Measured properties

Experiment gives GaSb (heavy holes) a hole mass of 0.25 m_e. Experiment gives GaP (heavy holes) a hole mass of 0.56 m_e. Experiments find that TlBr (polaron mass, 100 ellipsoid, at 5 K or lower, longitudinal, 5 K) has a hole mass of 0.55 m_e. Experiments find that TlBr (Pm-3m, CsCl structure, polaron mass, X point, along parallel) has a hole mass of 0.55 m_e. Experiment gives InSb (light holes, 20 K) a hole mass of 0.016 m_e. Experiments find that PbSe (transverse) has a hole mass of 0.03 m_e. Experiment gives GaAs (heavy hole, along [100]) a hole mass of 0.4 m_e. Experiments find that SnTe (Fm-3m, cubic, second valence band) has a hole mass of 0.09 m_e. Experiments find that Sb2Te3 (R-3m, lower valence band, pocket principal axis m1) has a hole mass of 0.034 m_e. Experiments find that PbS (Fm-3m, halite, 300 K) has a hole mass of 0.29 m_e. Experiments find that GaAs (F-43m, zincblende, heavy holes) has a hole mass of 0.35 m_e. Experiment gives InAs (density-of-states) a hole mass of 0.4 m_e.